Experimental results

In the laboratory, SrFe0.67Ti0.33O3 (Fm-3m, powder, cubic perovskite, doubled cell, annealed in nitrogen, 298 K) shows a unit cell of a = 7.83 Å.
According to lab measurements, NbC (γ, fcc (rock-salt)) has a unit cell of a = 4.46 Å.
According to lab measurements, Na2In2SiS6 (monoclinic) has a unit cell of a = 11.98 Å.
In the laboratory, PrBiTe3 (R-3m, Bi2Te2S type) shows a unit cell of a = 4.2 Å, c = 31.06 Å.
According to lab measurements, NiAl3 (D0_20) has a unit cell of a = 6.6 Å, b = 7.35 Å, c = 4.8 Å.
In the laboratory, InP (F-43m, zincblende, 298 K) shows a unit cell of a = 5.87 Å.
In the laboratory, (Ca0.99Eu0.01)4Si2O7F2 (powder, monoclinic) shows a unit cell of a = 7.56 Å, b = 10.57 Å, c = 10.95 Å.
In the laboratory, Cu2SnS3 (monoclinic) shows a unit cell of c = 6.66 Å.